## Cd0.3Mn0.7Se (F-43m, film, zinc-blende, type-III long-range order, epitaxial layer)
Measured results
magnetic order: antiferromagnetic

## Fe(OH)3 (Pmmn, bernalite, possibly slightly canted, weak net moment)
Measured results
magnetic order: antiferromagnetic

## Mn3Zn0.96N (polycrystal, antiperovskite)
Measured results
magnetic order: antiferromagnetic

## K5V3F14
Measured results
magnetic order: ferrimagnetic

## Fe2CrO4
Measured results
magnetic order: ferrimagnetic

## TbFeWO6 (Pna21, Fe moments; Tb moments order separately at 2.4 K)
Measured results
magnetic order: antiferromagnetic

## MnCO3 (canted, weak ferromagnetism)
Measured results
magnetic order: antiferromagnetic

## AgCrS2
Measured results
magnetic order: antiferromagnetic

## EuHfO3 (orthorhombic perovskite)
Measured results
magnetic order: antiferromagnetic

## CePt3Si (ferromagnetic ab planes stacked antiferromagnetically along c)
Measured results
magnetic order: antiferromagnetic

## NiCO3 (canted, weak ferromagnet)
Measured results
magnetic order: antiferromagnetic

## Bi0.7La0.3FeO3 (canted, weak ferromagnetic moment)
Measured results
magnetic order: antiferromagnetic

## La2NaRuO6
Measured results
magnetic order: antiferromagnetic

## YFeO3 (orthoferrite, with weak ferromagnetism)
Measured results
magnetic order: antiferromagnetic

## Mn0.73Ni0.27 (γ, cubic)
Measured results
magnetic order: antiferromagnetic

## U(Pt0.95Pd0.05)3 (hexagonal, spin-density wave type)
Measured results
magnetic order: antiferromagnetic

## NpOs2 (Laves)
Measured results
magnetic order: ferromagnetic

## UAs2
Measured results
magnetic order: antiferromagnetic

## TbH2 (β, CaF2 type)
Measured results
magnetic order: antiferromagnetic

## Pr0.7Ca0.3MnO3 (coexists with charge order)
Measured results
magnetic order: antiferromagnetic

## PtNFe3
Measured results
magnetic order: ferromagnetic

## Fe1.5Ti0.5O3 (titanohematite, cation-ordered)
Measured results
magnetic order: ferrimagnetic

## YBaCuFeO5 (powder, highly Fe/Cu-ordered crushed crystal; coexisting collinear k=(1/2,1/2,1/2) and (1/2,1/2,0) phases, 10 K)
Measured results
magnetic order: antiferromagnetic

## CuRb2Cl4(H2O)2
Measured results
magnetic order: ferromagnetic

## Pr3Co13B2
Measured results
magnetic order: ferromagnetic

## CrAs (MnP type)
Measured results
magnetic order: antiferromagnetic

## Y1.03Gd1.29Yb0.68Al0.7Fe4.3O12 (Ia-3d, garnet)
Measured results
magnetic order: ferrimagnetic

## Mn0.26Zn0.74 (α', ordered Cu3Au type)
Measured results
magnetic order: antiferromagnetic

## URu2Si2 (CeCu2Si2 type, very small moment, with hidden order)
Measured results
magnetic order: antiferromagnetic

## Zn0.98Mn0.02O (P63mc, polycrystal, wurtzite, low-temperature processed pellet, 300 K)
Measured results
magnetic order: ferromagnetic

## Tm (antiphase domain structure, four spins up and three down along c)
Measured results
magnetic order: ferrimagnetic

## La0.67Ba0.22Sr0.11Mn0.9Fe0.1O3 (5 K)
Measured results
magnetic order: ferromagnetic